Reported measurements

- Eu2Ru2O7 (Fd-3m, pyrochlore): unit cell (lab-measured) a = 10.252 Å